Reported measurements

compound & method & Curie-Weiss temperature [K] \\
\hline
UOS (P4/nmm, PbFCl type, Curie-Weiss fit above 450 K transition) & experiment & -108 \\
MnPS3 & experiment & -217 \\
GdCu6Al6 (I4/mmm, ThMn12 type) & experiment & -22 \\
CeCuSi (P6/mmm, AlB2 type) & experiment & -30 \\
CeMg (Pm-3m, CsCl type) & experiment & -3 \\
Nd1.1Fe4B4 (approximate) & experiment & 13 \\
TlFeCl3 (fit above about 80 K) & experiment & 2 \\
UBe13 (Fm-3c, polycrystal, NaZn13 type, Curie-Weiss fit, high-temperature region) & experiment & -70 \\
ErCu2Ge2 & experiment & -4.5 \\
Na5V3F14 (powder) & experiment & -48 \\
Ba2YMoO6 (Fm-3m, double perovskite) & experiment & -91 \\
Eu0.50Gd0.50Se (4e+21 carriers per cm³) & experiment & 24 \\
VBr2 (P-3m1, CdI2 type, from high-temperature susceptibility) & experiment & -335 \\
TlCrSe2 (powder) & experiment & 130 \\
TmSb & experiment & -1 \\
CeS1.457 (I-43d, Th3P4 type) & experiment & -85 \\
MnUO4 (Imma) & experiment & -8 \\
YTiO3 (Pnma) & experiment & 33 \\
U0.97Gd0.03Al2 & experiment & 0 \\
UBe13 & experiment & -70 \\
Ho (fit 133-300 K) & experiment & 87 \\
Pr2B5 (monoclinic) & experiment & 14 \\
(NH4)2CrBr4 & experiment & -94 \\
Yb2O2S (P-3m1) & experiment & -6.5 \\